Reported measurements

When SiO2 (amorphous, at 656.3 nm, vitreous) is measured, the refractive index is 1.4564.

Researchers measured Mn3Al2Si3O12 (Ia-3d, at 589 nm, garnet) and found that its refractive index is 1.8.

When KAlSi3O8 (at 670 nm, sanidine, least principal value) is measured, the refractive index is 1.5175.

Researchers measured KH2PO4 (greatest principal value) and found that its refractive index is 1.5095.

Researchers measured Ni (film, at 633 nm, sputtered 300 nm film) and found that its refractive index is 1.8.

When SbSI (at 633 nm, middle principal value) is measured, the refractive index is 3.63.

Researchers measured Ba2NaNb5O15 (at 1064.2 nm, point group mm2, middle principal value) and found that its refractive index is 2.257.

Researchers measured Ge (Fd-3m, at 1870 nm, diamond) and found that its refractive index is 4.

Researchers measured CuBr (F-43m, at 535 nm, zincblende, 298 K) and found that its refractive index is 2.16.

When CdSe (at 3390 nm, hexagonal, along c) is measured, the refractive index is 2.471.

Researchers measured NaCl (infrared window material, rounded) and found that its refractive index is 1.5.

When LiAlSiO4 (at 589 nm, high eucryptite, hexagonal, along c) is measured, the refractive index is 1.52.

Researchers measured Si3N4 (amorphous, film, LPCVD, Si/N 0.75, contains 4-8% H) and found that its refractive index is 2.01.

When NaLiAl4Si2O10(OH)2 (at 589 nm, ephesite, middle principal value) is measured, the refractive index is 1.624.

Researchers measured MnCO3 (R-3c, at 589 nm, rhodochrosite, in the basal plane) and found that its refractive index is 1.817.

Researchers measured MgSO4(H2O)1.25 (at 589 nm, greatest principal value) and found that its refractive index is 1.538.